Measured properties

According to lab measurements, Te has a cohesive energy of 215 kJ/mol.
According to lab measurements, Os (enthalpy of atomisation at 298 K, 298 K) has a cohesive energy of 783 kJ/mol.